{"formula": "Be3Al2Si6O18 (P6/mcc, beryl, 298 K)", "source": "measured", "elastic constant C12 [GPa]": 124}
{"formula": "Fe2SiO4 (fayalite (olivine), adiabatic, recommended from several dynamic techniques, 298 K)", "source": "measured", "elastic constant C12 [GPa]": 94}
{"formula": "LiNbO3 (trigonal, adiabatic, 298 K)", "source": "measured", "elastic constant C12 [GPa]": 54}
{"formula": "NH4H2PO4", "source": "measured", "elastic constant C12 [GPa]": 5.9}
{"formula": "Ta (Im-3m, bcc, 298 K)", "source": "measured", "elastic constant C12 [GPa]": 154}
{"formula": "Al2SiO5 (andalusite, 298 K)", "source": "measured", "elastic constant C12 [GPa]": 98}
{"formula": "Al2O3 (sapphire, synthetic sapphire, 293 K)", "source": "measured", "elastic constant C12 [GPa]": 164}
{"formula": "CaCO3 (R-3c, calcite)", "source": "measured", "elastic constant C12 [GPa]": 54}
{"formula": "TeO2 (tetragonal 422)", "source": "measured", "elastic constant C12 [GPa]": 51}
{"formula": "Mg2SiO4 (forsterite, 300 K)", "source": "measured", "elastic constant C12 [GPa]": 66}
{"formula": "H2O (ice (hexagonal))", "source": "measured", "elastic constant C12 [GPa]": 7}
{"formula": "KAlSi3O8 (microcline, 298 K)", "source": "measured", "elastic constant C12 [GPa]": 44}
{"formula": "BiB3O6 (α, 298 K)", "source": "measured", "elastic constant C12 [GPa]": 61}
{"formula": "Co79Al10W11 (Pm-3m, L12, 5 K)", "source": "measured", "elastic constant C12 [GPa]": 172}
{"formula": "Ge (Fd-3m, diamond, 500 K)", "source": "measured", "elastic constant C12 [GPa]": 47}
{"formula": "CsI (Pm-3m, CsCl type)", "source": "measured", "elastic constant C12 [GPa]": 6.5}
{"formula": "MgO (Fm-3m, periclase)", "source": "measured", "elastic constant C12 [GPa]": 96}
{"formula": "K (Im-3m, bcc, 298 K)", "source": "measured", "elastic constant C12 [GPa]": 3.1}
{"formula": "MgSiO3 (enstatite (orthorhombic pyroxene), 298 K)", "source": "measured", "elastic constant C12 [GPa]": 72}
{"formula": "Fe (α, bcc, 298 K)", "source": "measured", "elastic constant C12 [GPa]": 141}
{"formula": "FeO (cubic, nonstoichiometric wüstite, zero-pressure value of linear fit below 4.7 GPa)", "source": "measured", "elastic constant C12 [GPa]": 121}
{"formula": "CdSe (hexagonal, 298 K)", "source": "measured", "elastic constant C12 [GPa]": 45}
{"formula": "Mg2GeO4 (spinel, 298 K)", "source": "measured", "elastic constant C12 [GPa]": 118}
{"formula": "CdIn2S4 (spinel, 300 K)", "source": "measured", "elastic constant C12 [GPa]": 25}
{"formula": "Ag3AsS3 (proustite)", "source": "measured", "elastic constant C12 [GPa]": 30}
{"formula": "Al (adiabatic, 293 K)", "source": "measured", "elastic constant C12 [GPa]": 61}
{"formula": "SiO2 (amorphous, fused quartz)", "source": "measured", "elastic constant C12 [GPa]": 16}
{"formula": "Na2S (Fm-3m, antifluorite)", "source": "measured", "elastic constant C12 [GPa]": 33}
{"formula": "KI (fcc, isothermal, converted from adiabatic, 300 K)", "source": "measured", "elastic constant C12 [GPa]": 3.5}
{"formula": "KAlSi3O8 (orthoclase, natural mineral, first of two data sets)", "source": "measured", "elastic constant C12 [GPa]": 34}
{"formula": "Ge", "source": "measured", "elastic constant C12 [GPa]": 48}
{"formula": "Ta (bcc)", "source": "measured", "elastic constant C12 [GPa]": 161}